Task: give the experimental result for MoO3 (film, hexagonal h-MoO3, indirect, grown on wood at pH 1.0, UV-vis Tauc plot).
Answer: optical gap 2.97 eV

Task: give the experimental result for SnS (film, orthorhombic, direct, as deposited, Tauc plot, 298 K).
Answer: optical gap 1.85 eV

Task: give the experimental result for NaTaO3 (powder, perovskite, direct gap, hydrothermal powder of about 100 nm cubes, diffuse reflectance Tauc plot).
Answer: optical gap 4.0 eV

Q: What optical gap has been measured for SnS (film, orthorhombic, direct, doped with 3% Sb, annealed at 573 K, 400 nm thick, Tauc plot, 298 K)?
A: 1.5 eV.

Q: What optical gap has been measured for V3O5 (semiconducting low-temperature phase, direct-transition plot, approximate, reflectance, 296 K)?
A: 0.62 eV.

Q: What optical gap has been measured for Si0.777C0.223 (amorphous, film, hydrogenated a-SiC:H, glow discharge, deposited at 180 C, Tauc plot)?
A: 2.1 eV.

Q: What optical gap has been measured for AlN (light polarised E parallel to c, along c)?
A: 5.74 eV.

Task: give the experimental result for Bi4Ti2.8V0.2O12 (Aea2, powder, Aurivillius, VO2 impurity present, nominal composition, diffuse reflectance, 298 K).
Answer: optical gap 2.71 eV

Task: give the experimental result for V2O5 (absorption edge, E parallel to c, along c).
Answer: optical gap 2.17 eV

Q: What optical gap has been measured for Zn0.94V0.06O (direct gap, UV-vis Tauc plot)?
A: 3.41 eV.

Task: give the experimental result for RbCl (band gap or two-photon absorption threshold).
Answer: optical gap 8.2 eV

Q: What optical gap has been measured for GeTe (amorphous, film, approximate, from quadratic absorption fit)?
A: 0.8 eV.

Task: give the experimental result for EuS.
Answer: optical gap 1.65 eV

Q: What optical gap has been measured for CdS (optical absorption edge, 393 K)?
A: 2.36 eV.

Q: What optical gap has been measured for SrSnO3 (direct allowed, undoped sample, UV-visible absorption, 298 K)?
A: 3.88 eV.

Task: give the experimental result for ZnS (film, 2 um thick MOCVD film, mainly cubic 3C with minor hexagonal 2H, optical absorption edge).
Answer: optical gap 3.61 eV

Q: What optical gap has been measured for Bi2Te2Se (maximum of Bi2Te3-ySey system, composition approximate)?
A: 0.29 eV.

Task: give the experimental result for Zn2Mo3O8 (film).
Answer: optical gap 1.9 eV

Task: give the experimental result for PbI2 (hexagonal layered, bulk, approximate value).
Answer: optical gap 2.3 eV

Task: give the experimental result for InAs (1e+20 carriers per cm³, n-type, 300 K).
Answer: optical gap 0.72 eV

Q: What optical gap has been measured for CdS (film, electrodeposited, as deposited, optical spectra)?
A: 2.48 eV.

Q: What optical gap has been measured for ZnO (P63mc, film, wurtzite, sol-gel, solution 2, preheated 300 C, annealed 800 C, optical transmittance)?
A: 3.28 eV.

Q: What optical gap has been measured for P (monolayer, phosphorene (black phosphorus), exciton PL peak, monolayer, photoluminescence peak, 263 K)?
A: 1.75 eV.

Task: give the experimental result for ZnO (intrinsic absorption edge, 298 K).
Answer: optical gap 3.18 eV

Q: What optical gap has been measured for HfO2 (film, spectroscopic ellipsometry)?
A: 5.31 eV.

Task: give the experimental result for C (amorphous, film, diamond-like carbon, KrF laser-sputtered from graphite, 32% sp2).
Answer: optical gap 1.5 eV

Q: What optical gap has been measured for ZnO (film, undoped, RF sputtered, 17.7 nm grains)?
A: 3.3 eV.

Task: give the experimental result for AgGaGe2Se6 (300 K).
Answer: optical gap 2.15 eV

Task: give the experimental result for PrRu4P12 (skutterudite, approximate, insulating phase below metal-insulator transition near 60 K, optical measurements).
Answer: optical gap 0.01 eV

Task: give the experimental result for B (R-3m, α-rhombohedral, E parallel to c, along c).
Answer: optical gap 1.97 eV

Task: give the experimental result for TiO2 (P42/mnm, rutile, absorption edge of pigment).
Answer: optical gap 3.05 eV

Q: What optical gap has been measured for V2O5 (light polarised E||c, along c)?
A: 2.25 eV.